Researchers measured Bi (I, to Bi II) and found that its transition pressure is 2.5 GPa.
When Ce (mS4, to tetragonal indium type) is measured, the transition pressure is 12.2 GPa.
When HfO2 (Pbca, orthorhombic o1, to orthorhombic o2 (Pnma), approximate, 298 K) is measured, the transition pressure is 14.5 GPa.
When EuO (collapsed NaCl, to CsCl structure, 298 K) is measured, the transition pressure is 40 GPa.
When Yb (Fm-3m, fcc, to bcc, 298 K) is measured, the transition pressure is 4 GPa.
When CaCO3 (Pnma, aragonite, to post-aragonite (Pmmn), approximate) is measured, the transition pressure is 40 GPa.
Researchers measured ZnTe (first of two transitions) and found that its transition pressure is 9.5 GPa.
Researchers measured HgAl2Se4 (I-4, defect chalcopyrite, to disordered NaCl-type structure, from vanishing of Raman spectrum) and found that its transition pressure is 12.7 GPa.
When Mg0.9Fe0.1SiO3 (perovskite, to post-perovskite, NaCl pressure scale) is measured, the transition pressure is 100 GPa.
When BN (HCP, first shock transition threshold) is measured, the transition pressure is 12 GPa.
Researchers measured ZnTe (F-43m, zincblende, to intermediate phase ZnTe-II, 298 K) and found that its transition pressure is 9.3 GPa.
When CuI (323 K) is measured, the transition pressure is 1.3612 GPa.